Measured properties

Experiment gives Fe2Al4Si2O10(OH)4 (C2/c, at 589 nm, chloritoid, middle principal value) a refractive index of 1.726.